By experiment, one obtains for GdCo2B2 (for Gd) an effective paramagnetic moment of 7.8 μB.
By experiment, one obtains for KCrS2 (for Cr, 195 to 293 K) an effective paramagnetic moment of 3.9 μB.
Measurements on Bi0.985Mn1.23Ti1.385O7 (Fd-3m, pyrochlore, oxygen-deficient (O7-δ), moment at the stated temperature, for Mn, 400 K) yield an effective paramagnetic moment of 4.5 μB.
Measurements on La4Ba2Cu2O10 (P4/mbm, La 422-phase, tetragonal P4/mbm, for Cu) yield an effective paramagnetic moment of 1.54 μB.
Measurements on Dy3Ni7B2 (for Dy) yield an effective paramagnetic moment of 10.6 μB.
By experiment, one obtains for Ba3(CrO4)2 (approximate value, for Cr) an effective paramagnetic moment of 1.7 μB.
Measurements on Cs2TbO3 (for Tb) yield an effective paramagnetic moment of 7.3 μB.
By experiment, one obtains for Sc2FeRu4.05Ir0.95B2 (fit 100-350 K, for Fe) an effective paramagnetic moment of 2.9 μB.
By experiment, one obtains for Co3O4 (Fd-3m, for Co) an effective paramagnetic moment of 4.14 μB.
Measurements on UPt3 (for U) yield an effective paramagnetic moment of 2.6 μB.
Measurements on TmSb (Fm-3m, NaCl type, from high-temperature susceptibility, for Tm) yield an effective paramagnetic moment of 7.46 μB.
Measurements on Pr0.7Ca0.3Ba2Cu3O7 (nominal oxygen content, for Pr) yield an effective paramagnetic moment of 3.01 μB.
By experiment, one obtains for OsOF5 (from susceptibility at room temperature, for Os, 298 K) an effective paramagnetic moment of 1.45 μB.
By experiment, one obtains for Yb0.8Sc0.2CuAl (P-62m, Fe2P type, high-temperature Curie-Weiss fit, up to 1000 K, for Yb) an effective paramagnetic moment of 4.3 μB.
By experiment, one obtains for VI3 (for V, 90 K) an effective paramagnetic moment of 3.5 μB.
By experiment, one obtains for V6O11 (between Neel temperature and metal-insulator transition, for V) an effective paramagnetic moment of 1.364 μB.
Measurements on Nd2(SO4)3(H2O)8 (powder, Curie-Weiss fit above about 70 K, for Nd) yield an effective paramagnetic moment of 3.62 μB.
By experiment, one obtains for K3Fe(CN)6 (low-spin, rounded value, for Fe) an effective paramagnetic moment of 2 μB.
By experiment, one obtains for K3MoCl6 (for Mo, 80 K) an effective paramagnetic moment of 3.62 μB.
By experiment, one obtains for Al9Mn3Si (β, for Mn) an effective paramagnetic moment of 1.09 μB.
Measurements on CoPS3 (for Co) yield an effective paramagnetic moment of 4.9 μB.
By experiment, one obtains for YBa2Cu3O6.75 (orthorhombic, average per Cu ion, for Cu) an effective paramagnetic moment of 0.3 μB.
By experiment, one obtains for Mn3Zn0.8Co0.2N (Pm-3m, polycrystal, antiperovskite, for Mn) an effective paramagnetic moment of 2 μB.
Measurements on CuS (polycrystal, covellite, Curie-like region below 150 K, averaged over all Cu, attributed to defects, for Cu) yield an effective paramagnetic moment of 0.2 μB.